Measured properties

## Co (293 K)
Measured results
heat capacity: 24.68 J/(mol K)